Band gap
- dithallium tritelluride (Tl2Te3): 0.7 eV
- thallium arsenic selenide (Tl3AsSe3): 1.3 eV